Task: give the experimental result for Ta (interpolated between 290.2 and 373.2 K, 300 K).
Answer: thermal conductivity 54.4 W/(m K)

Task: give the experimental result for SiC (ceramic, 1273 K).
Answer: thermal conductivity 21 W/(m K)

Task: give the experimental result for PbS (Fm-3m, rock salt, lattice part, 298 K).
Answer: thermal conductivity 2.75 W/(m K)

Task: give the experimental result for Si3N4 (ceramic, pressureless sintered, Y2O3-Al2O3 additive, >99% dense, 298 K).
Answer: thermal conductivity 80 W/(m K)

Q: What thermal conductivity has been measured for Zn (73 K)?
A: 121 W/(m K).

Q: What thermal conductivity has been measured for AlN (ceramic, commercial sintered substrate)?
A: 220 W/(m K).

Task: give the experimental result for HfC (293 K).
Answer: thermal conductivity 20 W/(m K)

Task: give the experimental result for Ge (impure, 293 K).
Answer: thermal conductivity 58.6 W/(m K)

Q: What thermal conductivity has been measured for Si3N4 (ceramic, hot pressed)?
A: 20.1 W/(m K).

Task: give the experimental result for Nb (280 K).
Answer: thermal conductivity 51.8 W/(m K)

Task: give the experimental result for Pd.
Answer: thermal conductivity 71.13 W/(m K)

Task: give the experimental result for Ni (wrought, 298 K).
Answer: thermal conductivity 92 W/(m K)

Q: What thermal conductivity has been measured for Ni3B?
A: 41.8 W/(m K).

Q: What thermal conductivity has been measured for Be (P63/mmc, hcp, 873 K)?
A: 104 W/(m K).

Q: What thermal conductivity has been measured for K2Ti6O13 (ceramic, 2.2% porosity, 1200 K)?
A: 1.85 W/(m K).

Task: give the experimental result for Al2O3 (corundum, 673 K).
Answer: thermal conductivity 12.561 W/(m K)

Q: What thermal conductivity has been measured for CaMg(CO3)2 (R-3, polycrystal, dolomite, mineral aggregate, average over orientations, 298 K)?
A: 5.5 W/(m K).

Q: What thermal conductivity has been measured for Pb (fcc, 293 K)?
A: 37 W/(m K).

Task: give the experimental result for BeO (ceramic, α, 99.5% pure, density 2.90 g/cm3, 373 K).
Answer: thermal conductivity 201 W/(m K)

Q: What thermal conductivity has been measured for Nb (Im-3m, bcc, 873 K)?
A: 65.3 W/(m K).

Task: give the experimental result for C (graphite, pyrolytic, in the basal plane, 1300 K).
Answer: thermal conductivity 400 W/(m K)

Q: What thermal conductivity has been measured for Si3N4 (ceramic, 1073 K)?
A: 20 W/(m K).

Task: give the experimental result for CoP3 (Im-3, polycrystal, 2.7e+19 carriers per cm³, skutterudite, total, p-type, hot-pressed, 97.5% dense, 298 K).
Answer: thermal conductivity 25.8 W/(m K)

Task: give the experimental result for KAlSi3O8 (polycrystal, sanidine, 298 K).
Answer: thermal conductivity 1.65 W/(m K)